compound, source, work function [eV]
"LaB6 (film, Richardson plot value, cataphoretic coating on Re, 1473 to 1573 K)", lab-measured, 2.7
"Zr (polycrystal, Richardson value with fitted prefactor)", lab-measured, 4.1